{"formula": "OsF6 (cubic high-temperature)", "source": "measured", "unit cell": "a = 6.25 Å"}
{"formula": "SiC (R3m, 15R)", "source": "measured", "unit cell": "a = 3.08 Å, c = 37.82 Å"}
{"formula": "Na0.855K0.045Ba0.1Nb0.9Ti0.1O3 (ceramic, tetragonal perovskite)", "source": "measured", "unit cell": "a = 3.927 Å, c = 3.964 Å"}
{"formula": "PbMg0.25Mn0.25Nb0.5O3 (Pm-3m, cubic perovskite)", "source": "measured", "unit cell": "a = 4.018 Å"}
{"formula": "SiC (F-43m, film, 3C, 1000 A epitaxial film on Si(001))", "source": "measured", "unit cell": "a = 4.357 Å"}
{"formula": "BaAlBO3F2", "source": "measured", "unit cell": "a = 4.888 Å, c = 9.403 Å"}
{"formula": "CoTa2O6 (P42/mnm, trirutile)", "source": "measured", "unit cell": "a = 4.736 Å, c = 9.171 Å"}
{"formula": "Ag2S (argentite (Ag2S II, cubic), 462 K)", "source": "measured", "unit cell": "a = 4.87 Å"}
{"formula": "Mo0.63N0.37 (film, cubic, sputtered film, about 37 at.% N)", "source": "measured", "unit cell": "a = 4.196 Å"}
{"formula": "(NH4)2SrFe(NO2)6 (J2_1 or related cubic structure)", "source": "measured", "unit cell": "a = 10.36 Å"}
{"formula": "(UOS)4LuS (I4/mmm)", "source": "measured", "unit cell": "a = 3.801 Å, c = 34.2 Å"}
{"formula": "SeOF2 (orthorhombic, 238 K)", "source": "measured", "unit cell": "a = 5.65 Å, b = 7.46 Å, c = 6.24 Å"}
{"formula": "BaLiH3 (Pm-3m, inverse cubic perovskite, 298 K)", "source": "measured", "unit cell": "a = 4.023 Å"}
{"formula": "Pb2Ag3Sb3S8 (diaphorite)", "source": "measured", "unit cell": "a = 15.85 Å, b = 32.09 Å, c = 5.9 Å"}
{"formula": "K2Pd(CN)4(H2O) (monoclinic)", "source": "measured", "unit cell": "a = 18.55 Å, b = 16.18 Å, c = 15.78 Å"}
{"formula": "K2Pb(SO4)2 (palmierite)", "source": "measured", "unit cell": "c = 20.71 Å"}
{"formula": "Co1.6Ni0.4VO4 (Fd-3m, spinel)", "source": "measured", "unit cell": "a = 8.372 Å"}
{"formula": "Ba(Mn0.5Nb0.5)O3 (perovskite)", "source": "measured", "unit cell": "a = 4.083 Å"}
{"formula": "ScPdSn (P-62m, Fe2P type)", "source": "measured", "unit cell": "a = 7.471 Å, c = 3.62 Å"}
{"formula": "MoNbTaVW (bcc)", "source": "measured", "unit cell": "a = 3.183 Å"}
{"formula": "K2Nb3Se6 (P-6m2, powder, KNbSe2 type)", "source": "measured", "unit cell": "a = 3.48 Å, c = 17.04 Å"}
{"formula": "MnSn(OH)6 (Pn-3, powder)", "source": "measured", "unit cell": "a = 7.885 Å"}
{"formula": "HgIn2Te4 (defect chalcopyrite (uncertain), 298 K)", "source": "measured", "unit cell": "a = 6.186 Å, c = 12.37 Å"}
{"formula": "Al4.75Si1.25O9.63 (mullite)", "source": "measured", "unit cell": "a = 7.581 Å, b = 7.686 Å, c = 2.882 Å"}
{"formula": "La5Si3 (I4/mcm, Cr5B3 type)", "source": "measured", "unit cell": "a = 7.95 Å, c = 14.04 Å"}
{"formula": "SrCoO3 (perovskite type)", "source": "measured", "unit cell": "a = 7.725 Å"}
{"formula": "NaBSi3O8 (reedmergnerite)", "source": "measured", "unit cell": "a = 7.21 Å, b = 7.44 Å, c = 6.81 Å"}
{"formula": "Na3CrF6 (cryolite type)", "source": "measured", "unit cell": "a = 5.491 Å, b = 5.702 Å, c = 7.913 Å"}
{"formula": "As (hex)", "source": "measured", "unit cell": "a = 3.76 Å, c = 10.548 Å"}
{"formula": "CaAl2Si6O16(H2O)5 (goosecreekite)", "source": "measured", "unit cell": "a = 7.401 Å, b = 17.439 Å, c = 7.293 Å"}
{"formula": "Ni50Mn45In5 (I4/mmm, polycrystal, L10 martensite)", "source": "measured", "unit cell": "a = 3.783 Å, c = 6.963 Å"}
{"formula": "BiO (R3m)", "source": "measured", "unit cell": "a = 3.88 Å, c = 9.71 Å"}